Laboratory data

formula, source, refractive index
"SiO2 (at 589 nm, quartz)", measured, 1.5
"Mn2Nd(AsO4)(OH)4 (Pban, at 589 nm, retzian-(Nd), natural, Nd partly replaced by Ce, La, Pr, least principal value)", measured, 1.8
"Ca6(Al12Si18O60)(H2O)36 (at 589 nm, cowlesite, natural, Kuniga, Japan, greatest principal value)", measured, 1.5
"Au (film, at 200 nm, vacuum-deposited thin film)", measured, 1.4